What is the energy gap of FePd3? It has none, as it is a metal. The energy gap of PdSbTe is 0 eV, as it is metallic.